Reported measurements

- Na2CO3(H2O)10 (at 589 nm, soda (natron), least principal value): refractive index (measured) 1.405
- K2U6O19(H2O)11 (Pnnm, at 589 nm, compreignacite, middle principal value): refractive index (measured) 1.798
- NaF (at 2200 nm): refractive index (measured) 1.317
- LaF3 (film, at 300 nm): refractive index (measured) 1.63
- CaMgSi2O6 (C2/c, at 589 nm, diopside, natural crystal from Ala, not iron-free, least principal value): refractive index (measured) 1.6707
- BaTiSi3O9 (at 589 nm, benitoite, along c): refractive index (measured) 1.8
- MnAsO3(OH)(H2O) (at 589 nm, krautite, single value): refractive index (measured) 1.639
- Cs2SeO4 (at 656 nm, greatest principal value): refractive index (measured) 1.5969
- Ca2ZnBe(PO4)2(PO3OH)(H2O)4 (P-1, at 589 nm, ehrleite, greatest principal value): refractive index (measured) 1.58
- TiO2 (at 1530 nm, along c): refractive index (measured) 2.71
- GaP (at 20000 nm): refractive index (measured) 2.615
- Zn3(AsO4)2(H2O)8 (at 589 nm, greatest principal value): refractive index (measured) 1.671
- CaF2 (film, at 550 nm, evaporated): refractive index (measured) 1.32
- GaSb: refractive index (measured) 3.748
- Ca(PO3)2 (at 589 nm, greatest principal value): refractive index (measured) 1.595
- MgB4O5(OH)4(H2O)7 (P-1, at 589 nm, hungchaoite, greatest principal value): refractive index (measured) 1.49